According to lab measurements, As (trigonal, 298 K) has an elastic constant C13 of 64.3 GPa.